Experiment gives CdIn2Se4 (incongruent) a melting point of 915 °C. Experiments find that CuF2 (P21/c, monoclinic) has a melting point of 836 °C. Experiment gives KAlSi3O8 (orthoclase, incongruent, to leucite and liquid) a melting point of 1170 °C. Experiment gives NbO a melting point of 1940 °C. Experiments find that Mn2Sb has a melting point of 919 °C. Experiment gives FeZn13 (ζ, incongruent) a melting point of 530 °C. Experiments find that Be3Al2Si6O18 (beryl, approximate) has a melting point of 1420 °C. Experiments find that BeB2 (hexagonal) has a melting point of 1970 °C. Experiment gives UB2 (P6/mmm, AlB2 type) a melting point of 2360 °C. Experiments find that MgHg has a melting point of 627 °C. Experiment gives Pb3Sb2S6 (incongruent) a melting point of 647 °C. Experiments find that PF2(NCO) (approximate) has a melting point of -108 °C. Experiments find that NbAl3 (tetragonal) has a melting point of 1660 °C. Experiment gives LaSn3 (Pm-3m, AuCu3 type) a melting point of 1140 °C. Experiments find that MgO (fcc) has a melting point of 2800 °C. Experiment gives ZnTeO3 a melting point of 780 °C. Experiments find that La2S3 (γ) has a melting point of 2100 °C. Experiments find that NbC (fcc) has a melting point of 3490 °C. Experiment gives KCr(SO4)2(H2O)12 (incongruent) a melting point of 89 °C. Experiment gives SmAlO3 a melting point of 2040 °C. Experiment gives ZnSb (orthorhombic) a melting point of 546 °C. Experiment gives Ni0.58Al0.42 (Pm-3m, B2) a melting point of 1590 °C. Experiments find that Rb3CrF6 has a melting point of 1260 °C. Experiment gives Al2O3 a melting point of 2040 °C. Experiment gives Sm2GeSe5 (congruent) a melting point of 1020 °C. Experiments find that Y4GeO8 has a melting point of 2000 °C. Experiment gives AlCl3 (triple point at 1625 Torr) a melting point of 192 °C. Experiment gives Ca3Nb2O8 (incongruent) a melting point of 1560 °C. Experiments find that Yb4Si3O12 has a melting point of 1920 °C. Experiments find that HClO4(H2O)3 (α) has a melting point of -37 °C. Experiments find that NaAlSiO4 has a melting point of 1530 °C. Experiment gives DyBa2Cu3O7 (incongruent (peritectic decomposition), in air, oxygen content nominal) a melting point of 1010 °C.